[experimental] W2C (hexagonal, theoretical density, approximate): density = 17 g/cm³